Experimental results

Experiments find that NbB2 (P6/mmm, ε, AlB2 type) has a Young's modulus of 637 GPa. Experiment gives Cu (Poisson's ratio taken as 0.33, along [100]) a Young's modulus of 74 GPa. Experiment gives TiC (ceramic, 298 K) a Young's modulus of 441 GPa. Experiment gives MgO (derived from single-crystal elastic constants, along [100]) a Young's modulus of 249 GPa. Experiment gives SiC (F-43m, polycrystal, beta, CVD, 298 K) a Young's modulus of 465 GPa. Experiment gives Ti65Zr17Nb18 (polycrystal, bcc, nanogranular, cold worked and annealed; varies with treatment) a Young's modulus of 58 GPa. Experiment gives SiC (ceramic, sintered with B additive, density 3.10 g/cm3) a Young's modulus of 420 GPa. Experiment gives SiO2 (amorphous, fused quartz) a Young's modulus of 70.61 GPa.